Values from experiment

composition, source, refractive index
"AlN (film, at 550 nm, sputtered at 20% nitrogen, 298 K)", experimental, 2.05
"Ca3Al6Si18O48(H2O)18 (at 589 nm, epistilbite, middle principal value)", experimental, 1.51
"LiNbO3 (at 1638.21 nm, congruent composition, Li/Nb = 0.946, along c)", experimental, 2.1356
"NH4Fe(SO4)2(H2O)12 (at 718 nm, alum, 280 to 293 K)", experimental, 1.4793
"SiO2 (amorphous, at 589 nm, fused quartz, 293 K)", experimental, 1.46
"S (at 589 nm, greatest principal value)", experimental, 2.24
"LiNaZrSi6O15 (at 589 nm, zektzerite, least principal value)", experimental, 1.582
"CsI (at 9000 nm, 297 K)", experimental, 1.7399
"(UO2)6(SO4)(OH)10(H2O)12 (at 589 nm, uranopilite, average of numerous measurements, greatest principal value)", experimental, 1.634
"(N2H4)2(H2GeF6) (at 589 nm, monoclinic, least principal value)", experimental, 1.452
"LiNbO3 (at 1064 nm, doped with 5% MgO, in the basal plane)", experimental, 2.23
"Th(SO4)2(H2O)8 (at 589 nm, greatest principal value)", experimental, 1.56